Measured properties

Rb2Mo6Cl14 | measured | monoclinic angle β 115 °
Ca0.83Ce0.17ZrTi1.66Al0.34O7 (powder, zirconolite-2M) | measured | monoclinic angle β 100.69 °
Rb8Ta6O19(H2O)14 (monoclinic) | measured | monoclinic angle β 100.06 °
Al(SO4)(OH)(H2O)5 (jurbanite, P2_1/n setting) | measured | monoclinic angle β 101.92 °
KSn5Bi5Se13 (monoclinic) | measured | monoclinic angle β 99.012 °
Sm2Rh3Ge5 (Lu2Co3Si5 type) | measured | monoclinic angle β 91.5 °
K2Ca(SO4)2(H2O) (syngenite) | measured | monoclinic angle β 105 °
Gd2SiO5 (monoclinic) | measured | monoclinic angle β 107.14 °